Measured properties

[experimental] SmS (black (semiconducting), approximate): band gap = 0.1 eV
[experimental] (NH4)2In2Sn2Se8 (monoclinic): band gap = 1.83 eV
[experimental] AlAs (indirect, valence Γ to conduction X): band gap = 2.22 eV
[experimental] AlSb (indirect, X minimum, 300 K): band gap = 1.58 eV
[experimental] CdS (bulk material): band gap = 2.42 eV
[experimental] InSb (direct): band gap = 0.23 eV
[experimental] Ga0.27In0.73As0.63P0.37: band gap = 0.95 eV
[experimental] Ga0.71In0.29As0.39P0.61 (film, undoped barrier layer): band gap = 1.75 eV